Values from experiment

| formula | melting point [°C], measured |
|---|---|
| OsSi2 | 1640 |